What is the gap of Nb₂AsC? It has none, as it is a metal. Pb₃Nb₄O₁₃ has a gap of 2.95 eV.